{"formula": "PbFCl (matlockite)", "source": "experimental", "melting point [°C]": 601}
{"formula": "Fe2B (incongruent)", "source": "experimental", "melting point [°C]": 1390}
{"formula": "Pt0.998Mo0.002", "source": "experimental", "melting point [°C]": 1770}
{"formula": "Pt0.8Ir0.2", "source": "experimental", "melting point [°C]": 1840}
{"formula": "NaMnO4(H2O)3", "source": "experimental", "melting point [°C]": 36}
{"formula": "B5H9 (I4mm)", "source": "experimental", "melting point [°C]": -47}
{"formula": "Ni2Si (β, congruent)", "source": "experimental", "melting point [°C]": 1320}
{"formula": "AlI3 (anhydrous)", "source": "experimental", "melting point [°C]": 189}
{"formula": "CrCl2", "source": "experimental", "melting point [°C]": 806}
{"formula": "Tl2LiScCl6 (undoped)", "source": "experimental", "melting point [°C]": 550}
{"formula": "Li", "source": "experimental", "melting point [°C]": 181}
{"formula": "Ni2Si", "source": "experimental", "melting point [°C]": 1260}
{"formula": "Tb", "source": "experimental", "melting point [°C]": 1370}
{"formula": "NaOH(H2O)1 (hydrate loses water, 1 to 0)", "source": "experimental", "melting point [°C]": 64}
{"formula": "SnSb2Te4 (incongruent)", "source": "experimental", "melting point [°C]": 603}
{"formula": "BN", "source": "experimental", "melting point [°C]": 3000}